UCuSn has a bandgap of 0 eV. It is a metal. The bandgap of UAu₂Al is 0 eV, as it is metallic. UCu₂Sn has a bandgap of 0 eV. It is a metal. UAuCu₄ has no bandgap: it is a metal. The bandgap of URh₂Ge₂ is 0 eV, as it is metallic. The bandgap of UNi₂Ge₂ is 0 eV, as it is metallic.